When Al2O3 (R-3c, α (sapphire), undoped, for O, 1473 to 1773 K) is measured, the diffusion prefactor D0 is 2.9 cm²/s. When W (for S, along [110], 2173 to 2473 K) is measured, the diffusion prefactor D0 is 2.17e-05 cm²/s. Researchers measured CdS (for Cd, 1023 to 1273 K) and found that its diffusion prefactor D0 is 3.4 cm²/s. When Sn (β, for Sn, 433 to 499 K) is measured, the diffusion prefactor D0 is 7.7 cm²/s. When CdS (for Cu) is measured, the diffusion prefactor D0 is 0.0016 cm²/s. When Mn0.08Ti0.92 (β, interdiffusion, for Mn, 1103 to 1463 K) is measured, the diffusion prefactor D0 is 0.001 cm²/s. When Fe (Fm-3m, γ, for Ni) is measured, the diffusion prefactor D0 is 0.44 cm²/s. Researchers measured Zr0.9564Sn0.0436 (for Zr, 1273 to 1523 K) and found that its diffusion prefactor D0 is 0.2 cm²/s. When Al0.9796Zn0.0204 (polycrystal, for Zn, 714 to 894 K) is measured, the diffusion prefactor D0 is 0.18 cm²/s. When Se (for Se, in the basal plane) is measured, the diffusion prefactor D0 is 100 cm²/s. Researchers measured Yb (β, for Yb, 995 to 1086 K) and found that its diffusion prefactor D0 is 0.12 cm²/s. Researchers measured Ni0.84Mo0.16 (polycrystal, for Ni, 1223 to 1623 K) and found that its diffusion prefactor D0 is 0.63 cm²/s. When Si (Fd-3m, diamond, representative literature value, for Si) is measured, the diffusion prefactor D0 is 500 cm²/s. When Al0.4748Zn0.5252 (polycrystal, for Zn, 585 to 782 K) is measured, the diffusion prefactor D0 is 0.162 cm²/s. Researchers measured Si (interstitial Cu, for Cu, 273 to 1173 K) and found that its diffusion prefactor D0 is 0.0003 cm²/s. When Zr (β, chemical diffusion, 0-3.9 at% Sn, for Sn, 1373 to 1573 K) is measured, the diffusion prefactor D0 is 0.00069 cm²/s. When Ti0.957Fe0.043 (for Fe, 1123 to 1523 K) is measured, the diffusion prefactor D0 is 0.092 cm²/s. Researchers measured Pb (Fm-3m, fcc, lattice self-diffusion, for Pb) and found that its diffusion prefactor D0 is 1.37 cm²/s. When Mo (for Fe, 1173 to 1473 K) is measured, the diffusion prefactor D0 is 0.0037 cm²/s. When Cu0.771Ni0.229 (for Ni, 1203 to 1386 K) is measured, the diffusion prefactor D0 is 0.063 cm²/s. When InSb (low concentration limit, for Cd, 523 to 773 K) is measured, the diffusion prefactor D0 is 1e-05 cm²/s. Researchers measured Fe (Im-3m, α, δ, ferromagnetic state, for Co, 911 to 1041 K) and found that its diffusion prefactor D0 is 7.2 cm²/s. Researchers measured W (high-energy term of two-exponential fit, for W, 1703 to 3413 K) and found that its diffusion prefactor D0 is 46 cm²/s. Researchers measured Co (for Ni, 1045 to 1321 K) and found that its diffusion prefactor D0 is 0.34 cm²/s.